Measured properties

- CdI2 (along c): static permittivity (experimental) 5.4
- GaAs (at 1 kHz, 293 K): static permittivity (experimental) 12
- AgGaSe2 (I-42d, along c, 300 K): static permittivity (experimental) 10.48
- AlN (P63mc, film, wurtzite, along c): static permittivity (experimental) 10.5
- (BiFeO3)0.71(BaTiO3)0.29 (ceramic, with 1.0% MnO2 added): static permittivity (experimental) 694
- TiO2 (P42/mnm, powder, rutile, at 1.27 GHz, sphere made from powder): static permittivity (experimental) 100
- Ca2B6O11(H2O)5 (colemanite, approximate value, along a, 253 to 293 K): static permittivity (experimental) 20
- NH4H2PO4 (unclamped, along a): static permittivity (experimental) 56
- MnCO3 (rhodochrosite, natural mineral): static permittivity (experimental) 6.77
- BaCl2(H2O)2 (powder, at 63 MHz, powder value converted to compact solid, 291 K): static permittivity (experimental) 9.35
- CuCl (F-43m, zincblende, constant stress): static permittivity (experimental) 10
- Ba4Nd9.333Ti18O54 (ceramic, tungsten bronze, microwave frequency, commercial ceramic): static permittivity (experimental) 80
- EuO (Fm-3m): static permittivity (experimental) 26.5
- Bi6Zn2Ta4O21 (β, monoclinic zirconolite, at 1 MHz, approximate): static permittivity (experimental) 63
- K0.475Na0.475Li0.05Nb0.92Ta0.05Sb0.03O3 (ceramic, clamped, along poling axis, with 0.4 wt% CeO2 and 0.4 wt% MnO2 added, along c): static permittivity (experimental) 746
- Ba2La3Ti3TaO15 (ceramic, microwave frequency): static permittivity (experimental) 45.4